The valence and conduction bands of Tl3NbS4 are separated by around 2.58 eV.

Consider Tl2Te3, which has a gap of 0.7 eV.

CdTl2SnSe4 is known to have a gap of 1.39 eV.

TlI (E_g = 2.8 eV) is a semiconductor.

With a gap of 1.5 eV, Tl2S5 is a semiconductor.

The gap of Tl4SiSe4 is around 1.7 eV.